Measured properties

| composition | formation enthalpy [kJ/mol], measured |
|---|---|
| Ca3Al2O6 (Pm-3m, cubic, E9_1 type, 298 K) | -3600 |